compound, source, second-harmonic coefficient [pm/V]
"GaP (F-43m, at 4700 nm, zincblende, d14)", experimental, 35
ZnO (d33), experimental, -5.6
"LaBGeO5 (at 1064 nm, d31)", experimental, 0.41
"K3Li2Nb5O15 (at 1060 nm, d31, measured relative to LiNbO3 d31)", experimental, 7.8
"BiB3O6 (d222, full tensor notation)", experimental, 2.53
"LiB3O5 (at 1064.2 nm, d31, magnitude; sign opposite to d32)", experimental, 0.67
"Gd2(MoO4)3 (at 1064 nm, d33, mm2 phase)", experimental, -0.044
KTiOAsO4 (d24), experimental, 4.24
"NH4H2AsO4 (d36, relative to ADP)", experimental, 0.45
"BaB2O4 (β, d22)", experimental, 2.22
KNbO3 (d24), experimental, -12.8
KNbO3 (d32), experimental, -12.8